Laboratory data

Mn8O10Cl3 (cubic, approximate, at the tetragonal-cubic transition, 633 K) by measurement -> unit cell a = 13.12 Å
Y (Im-3m, β, bcc (A2), high-temperature phase, stable above 1752 K) by measurement -> unit cell a = 4.11 Å
RbI (Fm-3m, NaCl type) by measurement -> unit cell a = 7.346 Å
Fe3C (cementite, 298 K) by measurement -> unit cell a = 5.084 Å, b = 6.747 Å, c = 4.525 Å
MnSn2 (tI12) by measurement -> unit cell a = 6.66 Å
Pb3U8O27(H2O)5 (curite) by measurement -> unit cell a = 12.58 Å, b = 13.03 Å, c = 8.4 Å
Li3W3Nb14O44 (powder, tetragonal cell) by measurement -> unit cell a = 21.11 Å, c = 3.826 Å
PbO2 (P42/mnm, rutile type) by measurement -> unit cell a = 4.94 Å, c = 3.36 Å
Cu6PS5Br (F-43m, 298 K) by measurement -> unit cell a = 9.728 Å
NaCaSr3Y(CO3)6(H2O)3 (donnayite-(Y)) by measurement -> unit cell a = 9 Å, b = 8.999 Å, c = 6.793 Å
Mg12Nd (bct, beta precipitate in Mg-Nd alloy) by measurement -> unit cell a = 10.3 Å, c = 5.93 Å
CuAlS2 (I-42d, chalcopyrite) by measurement -> unit cell a = 5.333 Å, c = 10.435 Å
B (monolayer, β12 borophene (S1), rectangular surface cell 5.0 x 3.0 A, on Ag(111)) by measurement -> unit cell a = 5 Å, b = 3 Å
MgMn1.18Al0.82O4 (spinel, at onset of tetragonal distortion) by measurement -> unit cell a = 8.34 Å
Mg2Ho (P63/mmc, MgZn2 type) by measurement -> unit cell c = 9.764 Å
Ce2Zr2.7Ba0.1Nb0.2(MoO4)9 (R-3c, ceramic, trigonal, 298 K) by measurement -> unit cell a = 9.845 Å, c = 58.955 Å